- C (graphite α, hexagonal, 293 K): unit cell (experimental) a = 2.461 Å, c = 6.707 Å